Reported measurements

Measurements on Rb yield a heat of fusion of 2.218 kJ/mol. Measurements on O2 (solid) yield a heat of fusion of 0.45 kJ/mol. Measurements on LaCl3 yield a heat of fusion of 54.4 kJ/mol. Measurements on H3PO3 yield a heat of fusion of 13 kJ/mol.